{"formula": "Ag3AsS3 (R3c, proustite, eps33, clamped, at 20 MHz, along c)", "source": "experimental", "static permittivity": 18}
{"formula": "Ga2O3 (β)", "source": "experimental", "static permittivity": 10.6}
{"formula": "Zr0.648Sn0.352TiO4 (Pbcn, ceramic, α-PbO2 type, at 4 GHz)", "source": "experimental", "static permittivity": 37.1}
{"formula": "MgO (Fm-3m, rocksalt, 300 K)", "source": "experimental", "static permittivity": 9.9}